Reported measurements

compound & method & electron mean free path [nm] \\
\hline
Au (film, ballistic, hot electrons about 0.85 eV above Fermi level, not Fermi-level electrons, 105 K) & experiment & 35.7 \\
Cu (film, 298 K) & experiment & 45 \\
Au (273 K) & experiment & 39.1 \\
Cu (film, sputtered film on oxidised Si) & experiment & 11.1 \\